Measured properties

| composition | pressure slope of the gap [meV/GPa], experimental |
|---|---|
| GaAs (direct gap, linear term of quadratic fit to absorption edge, 298 K) | 120 |
| Ga0.5In0.5P | 88 |
| InSb | 159 |
| TlInSe1.7S0.3 (I4/mcm, TlSe type, indirect gap, optical absorption) | -137 |
| GaSe (P-6m2, ε, indirect gap, hydrostatic, up to 14 kbar, optical absorption) | -115 |
| GaAs (direct gap, linear term of empirical quadratic fit at zero pressure) | 126 |
| CdTe | 80 |
| NaI (Fm-3m, NaCl structure, from shift of lowest exciton absorption peak, up to 3 kbar, UV absorption under pressure) | 143 |
| Zn0.7Mn0.3Se (direct gap, linear coefficient of quadratic fit) | 54 |
| InAs | 106 |
| Se | -200 |
| ZnTe (direct gap, 0 to 6.6 GPa, optical absorption) | 95 |
| CsBr (Pm-3m, CsCl structure, from exciton energy shift) | 150 |
| Te | -190 |
| GaAs (direct gap, hydrostatic coefficient from [111] stress, piezoelectroreflectance) | 120 |
| NaBr (Fm-3m, NaCl structure, from exciton energy shift) | 138 |
| GaAs (direct) | 107 |
| CaWO4 (I41/a, scheelite, direct gap) | -2.1 |